ZnTe (cubic (-43m)) | measured | static permittivity 10.1